Experiment gives NaF (isothermal, converted from adiabatic, 300 K) a bulk modulus of 46 GPa.
Experiment gives CaMgSiO4 (Pnma, olivine, isothermal, K' fixed at 4, natural sample with minor Fe, 300 K) a bulk modulus of 113 GPa.
Experiments find that KCl (from single-crystal elastic constants, 298 K) has a bulk modulus of 16 GPa.
Experiments find that Pb0.71Sn0.29Te (Fm-3m, NaCl type, 298 K) has a bulk modulus of 36 GPa.
Experiments find that InSb has a bulk modulus of 48 GPa.
Experiments find that ZnO (zincite, adiabatic, constant electric field, 298 K) has a bulk modulus of 143 GPa.
Experiment gives TeO2 (powder, paratellurite, isothermal) a bulk modulus of 44 GPa.
Experiments find that TlS (R-3m, polycrystal, α-NaFeO2 type (TlS II), 298 K) has a bulk modulus of 48 GPa.
Experiment gives LiI a bulk modulus of 17 GPa.
Experiments find that C (Fd-3m, diamond) has a bulk modulus of 446 GPa.
Experiment gives YCrO3 (Pnma, GdFeO3-type perovskite, isothermal, from high-pressure compression) a bulk modulus of 208 GPa.
Experiments find that Ag (isothermal, converted from adiabatic, 800 K) has a bulk modulus of 82 GPa.
Experiment gives HgSe (F-43m, zincblende) a bulk modulus of 52 GPa.
Experiment gives Sn a bulk modulus of 53 GPa.
Experiment gives MgF2 (P42/mnm, rutile, isothermal, Hill average from single-crystal constants, 293 K) a bulk modulus of 100 GPa.
Experiment gives Pr a bulk modulus of 26 GPa.
Experiment gives CaSiO3 (Pm-3m, cubic perovskite, isothermal, third-order Birch-Murnaghan fit, 300 K) a bulk modulus of 236 GPa.
Experiment gives CaSO4(H2O)2 (gypsum) a bulk modulus of 42 GPa.
Experiments find that Be (P63/mmc, hcp) has a bulk modulus of 110 GPa.
Experiments find that NaCl (isothermal, 450 K) has a bulk modulus of 21 GPa.
Experiment gives UAsSe a bulk modulus of 99 GPa.
Experiment gives Mg2SiO4 (γ (γ-spinel), adiabatic) a bulk modulus of 184 GPa.
Experiment gives PbS (Fm-3m, rocksalt (B1)) a bulk modulus of 53 GPa.
Experiment gives LiCl (298 K) a bulk modulus of 28 GPa.